Measured properties

By experiment, one obtains for CdS (P63mc, wurtzite, 298 K) a formation enthalpy of -35.7 kcal/mol. Measurements on CeAl4 (298 K) yield a formation enthalpy of -42 kcal/mol. By experiment, one obtains for KHg3 (298 K) a formation enthalpy of -20 kcal/mol. By experiment, one obtains for AlF3 (298 K) a formation enthalpy of -356 kcal/mol.